Laboratory data

As measured, CaCO3 (Pnma, aragonite, mean over range, 289 to 318 K) is found to have a heat capacity of 85 J/(mol K).
As measured, NaF (298 K) is found to have a heat capacity of 46.8 J/(mol K).
LiBO2 (298.15 K) was studied experimentally, and its heat capacity equals 60.37 J/(mol K).
As measured, Tm (hexagonal, 298 K) is found to have a heat capacity of 27 J/(mol K).
As measured, Cr (Im-3m, A2 (bcc), 298 K) is found to have a heat capacity of 23.35 J/(mol K).
As measured, SiO2 (quartz, 298 K) is found to have a heat capacity of 45 J/(mol K).
As measured, As2O3 (298 K) is found to have a heat capacity of 96 J/(mol K).
Al2O3 (R-3c, sapphire) was studied experimentally, and its heat capacity equals 74.5 J/(mol K).
Mn (298.15 K) was studied experimentally, and its heat capacity equals 26.33 J/(mol K).
SiC (ceramic, α, 298 K) was studied experimentally, and its heat capacity equals 25.2 J/(mol K).
As measured, C (Fd-3m, diamond, 298.15 K) is found to have a heat capacity of 6.109 J/(mol K).
As measured, V2O3 is found to have a heat capacity of 101.87 J/(mol K).
As measured, Sb (III, 298 K) is found to have a heat capacity of 25.2 J/(mol K).
Sc (293 K) was studied experimentally, and its heat capacity equals 25.3 J/(mol K).
C (graphite, mean over range, 273 to 373 K) was studied experimentally, and its heat capacity equals 8.53 J/(mol K).
CdO was studied experimentally, and its heat capacity equals 44.16 J/(mol K).
Au (ordinary temperatures) was studied experimentally, and its heat capacity equals 26 J/(mol K).
MnO2 (pyrolusite) was studied experimentally, and its heat capacity equals 54.4 J/(mol K).
Rh (Fm-3m, fcc, 273 K) was studied experimentally, and its heat capacity equals 25.4 J/(mol K).
As measured, Ti (P63/mmc, hcp, commercially pure) is found to have a heat capacity of 26 J/(mol K).
As measured, Cu2S (chalcocite, 292 to 325 K) is found to have a heat capacity of 79.8 J/(mol K).
As measured, MoSi2 (298 K) is found to have a heat capacity of 63.9 J/(mol K).
Si (293 K) was studied experimentally, and its heat capacity equals 19.76 J/(mol K).
As measured, Au (298 K) is found to have a heat capacity of 24.8 J/(mol K).
Al (mean over 0-100 C, 273 to 373 K) was studied experimentally, and its heat capacity equals 26.4 J/(mol K).
As measured, Ca3P2 (298.15 K) is found to have a heat capacity of 116.31 J/(mol K).
Au was studied experimentally, and its heat capacity equals 27.2 J/(mol K).
Ce (293 K) was studied experimentally, and its heat capacity equals 24.63 J/(mol K).
CaSO4(H2O)2 (gypsum, mean over 0-100 C, 273 to 373 K) was studied experimentally, and its heat capacity equals 187 J/(mol K).
As measured, NaClO4 (298 K) is found to have a heat capacity of 111 J/(mol K).
As measured, SiC (α, wurtzite) is found to have a heat capacity of 27.6 J/(mol K).
As measured, Ni (room temperature or 0-100 C mean) is found to have a heat capacity of 25.8 J/(mol K).